Laboratory data

| compound | unit cell, experimental |
|---|---|
| SiO2 (high cristobalite (cubic), 573 K) | a = 7.13 Å |
| LiPb (Pm-3m, β, CsCl type, high-temperature form) | a = 3.529 Å |
| BaYb2S4 (CaFe2O4 type) | a = 11.91 Å, b = 14.33 Å, c = 3.96 Å |
| Ce0.83Sm0.17O1.915 (Fm-3m, powder, fluorite) | a = 5.43 Å |
| Ti3S4 (hexagonal) | a = 3.42 Å, c = 11.42 Å |
| NbB (orthorhombic) | a = 3.298 Å, b = 8.714 Å |
| Be2C (cubic) | a = 4.339 Å |
| FeSe (P4/nmm, tetragonal, LiOH type, Fe-rich, 43.8 at.% Se) | a = 3.773 Å, c = 5.529 Å |